{"formula": "K2CuCl3 (shortest of three distances, for Cu-Cl)", "source": "measured", "bond length [Å]": 2.31}
{"formula": "KCl0.2Br0.8 (for K-Br, 80 K)", "source": "measured", "bond length [Å]": 3.245}